Experimental results

LiH | lab-measured | heat of fusion 22.18 kJ/mol